| composition | diffusion prefactor D0 [cm²/s], lab-measured |
|---|---|
| Al0.24Ni0.76 (polycrystal, high-temperature term of two-exponential fit, for Ni, 965 to 1625 K) | 132 |
| Pu0.2Zr0.8 (εβ, intrinsic diffusion in a concentration gradient, for Zr, 1023 to 1173 K) | 0.8 |
| Nb2Al (interdiffusion, for Al, 1427 to 1773 K) | 0.002 |
| Mo (for H) | 0.0048 |
| V (Im-3m, bcc, for O) | 0.02661 |
| Pt (15 at.% Ni, for Ni) | 0.000775 |
| Hf (polycrystal, range spans α and β phases, for Cr, 1183 to 2173 K) | 0.14 |
| SiO2 (amorphous, film, borosilicate source, for B) | 0.000316 |
| KCl (saturation diffusion coefficient, for Pb, 548 to 738 K) | 0.0182 |
| LiNbO3 (for Yb, along a, 1203 to 1403 K) | 2.41e-07 |
| Pd (annealed, 30 mm sphere, for D) | 0.0067 |
| Mo (for C, 1473 to 1873 K) | 0.0204 |